Measured properties

composition, source, birefringence
AgGaS2 (at 10600 nm), experimental, 0.054
GeO2 (hexagonal), experimental, 0.04
Al2O3 (α), experimental, 0.008
"Ca3Mn2Ge3O12 (at 632.8 nm, tetragonal garnet, nz - ny, light along [100], low temperature antiferromagnetic state, approximate)", experimental, 0.011
"NaCaAlF6(H2O) (at 589 nm, pachnolite)", experimental, 0.009
Be2SiO4 (phenakite), experimental, 0.02
S (at 589 nm), experimental, 0.288
HgCl (at 589 nm), experimental, 0.64